{"formula": "ZnO (film, optical absorption, 298 K)", "source": "measured", "optical gap [eV]": 3.3}
{"formula": "K3Ta2AsS11 (Cc, powder, electronic absorption spectroscopy)", "source": "measured", "optical gap [eV]": 2.2}
{"formula": "EuO (just above the Curie temperature, 4f to 5d t2g edge, optical absorption edge)", "source": "measured", "optical gap [eV]": 1.2}
{"formula": "TiO2 (P42/mnm, film, rutile, near-band-edge transition, mixed rutile-anatase sputtered film, DLOS, 300 K)", "source": "measured", "optical gap [eV]": 2.9}
{"formula": "CuWO4 (film, indirect; spray-deposited, same before and after photocharging, Tauc plot)", "source": "measured", "optical gap [eV]": 2.2}
{"formula": "Zn4Sb3 (film, β, direct allowed, as-grown nanocrystalline 327 nm film, Zn-rich by EDX (65 at.% Zn), Tauc plot, 298 K)", "source": "measured", "optical gap [eV]": 1.3}
{"formula": "CeO2 (Fm-3m, fluorite)", "source": "measured", "optical gap [eV]": 3.2}
{"formula": "C (Fd-3m, diamond, approximate value, 298 K)", "source": "measured", "optical gap [eV]": 5.5}
{"formula": "Cu3SnS4 (I-42m, film, tetragonal, Tauc plot, 298 K)", "source": "measured", "optical gap [eV]": 1.5}
{"formula": "TiO2 (P42/mnm, film, rutile, treated in argon and O2)", "source": "measured", "optical gap [eV]": 3.0}
{"formula": "AlAs (near-intrinsic, 300 K)", "source": "measured", "optical gap [eV]": 2.2}
{"formula": "Ba3Si6O12N2 (powder, Tauc plot with exponent 1/2, diffuse reflectance)", "source": "measured", "optical gap [eV]": 5.2}
{"formula": "Si (Fd-3m, diamond, 297 K)", "source": "measured", "optical gap [eV]": 1.1}
{"formula": "GeO2 (amorphous, absorption edge, fused glass)", "source": "measured", "optical gap [eV]": 5.6}
{"formula": "In2Te3 (α, absorption, 290 K)", "source": "measured", "optical gap [eV]": 1.0}
{"formula": "LiNbO3 (film, laser-deposited in vacuum, annealed at 600 C in oxygen, optical absorption, 298 K)", "source": "measured", "optical gap [eV]": 3.8}
{"formula": "Bi2S3 (film, RF-sputtered, annealed 1 h in sulfur at 100 °C, Tauc plot)", "source": "measured", "optical gap [eV]": 1.8}
{"formula": "Si", "source": "measured", "optical gap [eV]": 1.1}
{"formula": "Bi2Te3 (R-3m, tetradymite type, optical)", "source": "measured", "optical gap [eV]": 0.1}
{"formula": "Si (amorphous, Tauc extrapolation, optical absorption, 298 K)", "source": "measured", "optical gap [eV]": 1.3}
{"formula": "BaTiO3 (film, polycrystalline sputtered, grain size 8 nm)", "source": "measured", "optical gap [eV]": 3.7}
{"formula": "Sm4GaSbS9 (Aea2, orthorhombic)", "source": "measured", "optical gap [eV]": 2.2}
{"formula": "As2Se3 (amorphous, approximate, 298 K)", "source": "measured", "optical gap [eV]": 1.9}
{"formula": "AgGaGe5Se12 (at fixed absorption level 300 cm-1, optical transmission, 300 K)", "source": "measured", "optical gap [eV]": 2.2}
{"formula": "MnSe (provisional value, reflectance)", "source": "measured", "optical gap [eV]": 2.0}
{"formula": "ZnTiO3 (powder, c-ZnTiO3, assigned to this phase in a multiphase sol-gel powder, DR UV-vis)", "source": "measured", "optical gap [eV]": 3.4}
{"formula": "Si0.84Ge0.16 (amorphous, film, hydrogenated (a-SiGe:H), H content not stated; E04 gap, where absorption reaches 10^4 cm-1, optical absorption)", "source": "measured", "optical gap [eV]": 1.8}
{"formula": "SbSeI (light polarised E perpendicular to c, in the basal plane)", "source": "measured", "optical gap [eV]": 1.7}
{"formula": "SnO2 (tetragonal, nearly stoichiometric, listed as fundamental bandgap, in the basal plane, 298 K)", "source": "measured", "optical gap [eV]": 3.7}
{"formula": "ZnO (film, Ga-doped, magnetron sputtered at 250 C)", "source": "measured", "optical gap [eV]": 3.7}
{"formula": "Na0.46Bi0.46Ba0.08TiO3 (ceramic, direct-gap Tauc plot, UV-visible Tauc plot)", "source": "measured", "optical gap [eV]": 3.1}
{"formula": "TiO2 (P42/mnm, rutile, approximate)", "source": "measured", "optical gap [eV]": 3.0}